Experimental results

NiF2(HF)5(H2O)6 (at 589 nm, in the basal plane, 298 K) | experimental | refractive index 1.392
Cu3(WO4)2(OH)2 (at 589 nm, cuprotungstite, along c) | experimental | refractive index 2.1
CuAl(SO4)2Cl(H2O)14 (P-1, at 589 nm, aubertite, least principal value) | experimental | refractive index 1.462
CaMg0.1Fe0.9Si2O6 (C2/c, at 589 nm, hedenbergite, minor Al2O3, Fe2O3 and excess MgSiO3/FeSiO3 neglected in composition; averaged over similar samples, middle principal value) | experimental | refractive index 1.7366
ZnCO3 (at 589 nm, smithsonite, along c) | experimental | refractive index 1.623
LiNbO3 (at 600 nm, trigonal, distorted ilmenite type, along c) | experimental | refractive index 2.208
CaF2 (Fm-3m, at 9429.1 nm, fluorite, in air) | experimental | refractive index 1.3161
KAlSi3O8 (at 589 nm, microcline, mean of principal indices) | experimental | refractive index 1.526
MgCaB6O11(H2O)6 (at 589 nm, hydroboracite, least principal value) | experimental | refractive index 1.521
Pb2(UO2)3(PO4)2(OH)4(H2O)3 (at 589 nm, dumontite, greatest principal value) | experimental | refractive index 1.89
CaSO4(H2O)2 (at 589 nm, gypsum, approximate, averaged over directions) | experimental | refractive index 1.52
CuUO4(H2O)2 (at 589 nm, least principal value) | experimental | refractive index 1.765
CaCO3 (Pnma, at 589 nm, aragonite, natural, analysed, nearly pure, middle principal value) | experimental | refractive index 1.6804
S (at 589 nm, native sulfur (biaxial), least principal value) | experimental | refractive index 1.95
MgCO3(H2O)5 (at 589 nm, lansfordite, greatest principal value) | experimental | refractive index 1.507
Sb2S3 (film, at 550 nm) | experimental | refractive index 3.01